Experiment gives Sr1.75Mg0.2Eu0.05Si5N8 (powder) a unit cell of a = 5.716 Å, b = 6.82 Å, c = 9.343 Å.

Experiment gives Pb4Na6(SO4)6F2 (apatite) a unit cell of a = 9.63 Å, c = 7.11 Å.

Experiment gives Co2VAl (Fm-3m, L2_1) a unit cell of a = 5.772 Å.

Experiments find that Bi4Te3 (R-3m, pilsenite) has a unit cell of a = 4.451 Å, c = 41.888 Å.

Experiment gives Ti3GeC2 (polycrystal) a unit cell of a = 3.07 Å, c = 17.76 Å.

Experiments find that PbTe (cubic, 298 K) has a unit cell of a = 6.452 Å.

Experiments find that In14P14Pt72 (P4/mmm, powder, AsPd5Tl type) has a unit cell of a = 3.93 Å, c = 6.95 Å.

Experiment gives La (P63/mmc, dhcp) a unit cell of a = 3.773 Å, c = 12.081 Å.

Experiments find that InAs has a unit cell of a = 6.054 Å.

Experiments find that ErB6O9(OH)3 (R3c) has a unit cell of a = 8.37 Å, c = 20.585 Å.

Experiment gives K2NaZnB5O10 (monoclinic) a unit cell of a = 7.924 Å, b = 12.805 Å, c = 18.962 Å.

Experiment gives VSb2 (I4/mcm, C16) a unit cell of a = 6.554 Å, c = 5.638 Å.

Experiments find that CsCd4Ga5Te12 has a unit cell of a = 15.47 Å, c = 10.533 Å.

Experiments find that U0.333Fe0.122Ni0.545 (P63/mmc, MgNi2 type, UNi2-side limit of ternary phase) has a unit cell of a = 4.961 Å, c = 16.39 Å.

Experiments find that NiAl2O4 (Fd-3m, powder, spinel, quenched from 1673 K, 294 K) has a unit cell of a = 8.051 Å.

Experiment gives Ca3GaAs3 (experimental lattice constants) a unit cell of a = 13.414 Å, b = 12.171 Å, c = 4.197 Å.

Experiment gives Cr23C6 (Fm-3m, D8_4) a unit cell of a = 10.63 Å.

Experiments find that ZrC (polycrystal, 11.7 wt% C including 0.18 free carbon) has a unit cell of a = 4.699 Å.

Experiments find that TbSe (Fm-3m, NaCl type) has a unit cell of a = 5.74 Å.

Experiment gives CaAl3(SO4)(PO4)(OH)6 a unit cell of a = 6.97 Å, c = 16.29 Å.

Experiments find that CaB2Si2O8 (danburite) has a unit cell of a = 8.048 Å, b = 8.763 Å, c = 7.731 Å.

Experiment gives AsS (realgar, 298 K) a unit cell of a = 9.29 Å, b = 13.53 Å, c = 6.57 Å.

Experiments find that Ba3BiIr2O9 (6H, monoclinic, low-temperature phase) has a unit cell of a = 5.953 Å, b = 10.279 Å, c = 14.889 Å.

Experiments find that PuNi4 (monoclinic) has a unit cell of a = 4.87 Å, b = 8.46 Å, c = 10.27 Å.

Experiment gives Mn3.4Ge (I4/mmm, polycrystal, D0_22) a unit cell of a = 3.803 Å, c = 7.236 Å.

Experiment gives Ca4In2N (tetragonal) a unit cell of a = 4.911 Å.

Experiment gives W6Co7 (R-3m, W6Fe7 type (D8_5), Co-rich limit of homogeneity range) a unit cell of a = 4.732 Å, c = 25.53 Å.

Experiment gives CeFe4Sb12 (Im-3, polycrystal, 5.5e+21 carriers per cm³, filled skutterudite, 298 K) a unit cell of a = 9.146 Å.

Experiments find that CaZn12(UO2)(CO3)3(OH)22(H2O)4 (znucalite, triclinic) has a unit cell of a = 12.692 Å, b = 25.096 Å, c = 11.685 Å.

Experiments find that TaS2 (hexagonal axes, three-layer) has a unit cell of a = 3.32 Å, c = 17.9 Å.

Experiments find that Zr7Ni10 (tetragonal, metastable phase after hydrogenation-dehydrogenation) has a unit cell of a = 6.496 Å.

Experiment gives SrGa2S4 (powder, orthorhombic, doped with 6 mol% Eu2+) a unit cell of a = 20.855 Å, b = 20.511 Å.